{"formula": "SiO2 (amorphous, film, dual ion beam sputtered)", "source": "measured", "Young's modulus [GPa]": 87}
{"formula": "Al2O3 (ceramic, commercial cutting grade)", "source": "measured", "Young's modulus [GPa]": 430}
{"formula": "Cu0.9992Mg0.0008 (polycrystal, 87% cold drawn, 298 K)", "source": "measured", "Young's modulus [GPa]": 139.3}
{"formula": "Cd (hcp, in the basal plane)", "source": "measured", "Young's modulus [GPa]": 81}
{"formula": "Ni (polycrystal, hot isostatically pressed powder)", "source": "measured", "Young's modulus [GPa]": 181}
{"formula": "Si (amorphous, film, hydrogenated a-Si:H, as-deposited)", "source": "measured", "Young's modulus [GPa]": 119}
{"formula": "Al2O3 (R-3c, α (sapphire))", "source": "measured", "Young's modulus [GPa]": 471}
{"formula": "Re (hcp, 293 K)", "source": "measured", "Young's modulus [GPa]": 450}
{"formula": "Cu (polycrystal, microcrystalline, grain size 4-5 um)", "source": "measured", "Young's modulus [GPa]": 110}
{"formula": "Fe0.995Mo0.005 (minor C, Si, Mn, 0.27% Ni impurities, 298 K)", "source": "measured", "Young's modulus [GPa]": 215.75}
{"formula": "H2O (amorphous, high-density amorphous ice, 77 K)", "source": "measured", "Young's modulus [GPa]": 12.5}
{"formula": "SiO2 (quartz, 298 K)", "source": "measured", "Young's modulus [GPa]": 100}